Values from experiment

## BiFeO3 (R3c, ceramic, rhombohedral perovskite, 300 K)
Experimental results
magnetic order: antiferromagnetic

## TbAl (orthorhombic)
Experimental results
magnetic order: antiferromagnetic

## Co70.3Fe4.7Si15B10 (amorphous)
Experimental results
magnetic order: ferromagnetic

## TaFe2 (P63/mmc, MgZn2 type)
Experimental results
magnetic order: antiferromagnetic